| compound | melting point [°C], lab-measured |
|---|---|
| KIO3 | 560 |
| PbGeS3 (incongruent) | 593 |
| Y3Al5O12 (Ia-3d, garnet, congruent, approximate) | 1910 |
| CsInSn2S6 (trigonal, congruent, approximate) | 726 |
| CdCl2 (R-3m, rhombohedral) | 568 |
| XeF2VF5 | 38 |
| GaI3 (P21/c) | 212 |
| O2 (solid) | -218.77 |
| Cu3SbSe4 (cubic) | 425 |
| LiNbO3 (congruent melt composition, 49% Li2O) | 1240 |
| HfC (Fm-3m, rocksalt, congruent) | 3930 |
| NbCl5 | 207 |
| NaAlSi2O6 | 1060 |
| MgSiO3 (monoclinic) | 1560 |
| CsH (cubic) | 528 |
| Ni0.508Ti0.492 (austenite) | 1310 |